Values from experiment

Mo (973.2 K) | experimental | resistivity 23.3 μΩ cm
Ho (residual resistivity subtracted, 295 K) | experimental | resistivity 77.7 μΩ cm
Os (1000 K) | experimental | resistivity 37 μΩ cm
Al (fcc, 373 K) | experimental | resistivity 3.5 μΩ cm
FeSe (in the basal plane, 298 K) | experimental | resistivity 200 μΩ cm
Cu0.882Ni0.118 (solid solution, 11 wt% Ni) | experimental | resistivity 15 μΩ cm
TiHfInC (300 K) | experimental | resistivity 27 μΩ cm
HfB2 | experimental | resistivity 11 μΩ cm
Ag0.148Pd0.852 (15 wt% Ag, 100 K) | experimental | resistivity 21 μΩ cm
Pt0.678Rh0.322 (polycrystal, nominal 20 wt% Rh, 298 K) | experimental | resistivity 20 μΩ cm
UGaNi (300 K) | experimental | resistivity 470 μΩ cm
NbN0.75 (γ, distorted tetragonal) | experimental | resistivity 90 μΩ cm
La (ideal pure strain-free limit, residual resistivity subtracted, 273 K) | experimental | resistivity 57.6 μΩ cm
Cr (printed as conductivity) | experimental | resistivity 12 μΩ cm
Bi (R-3m, along c, 300 K) | experimental | resistivity 135 μΩ cm
Pd0.6Ag0.4 (alloy wire) | experimental | resistivity 42 μΩ cm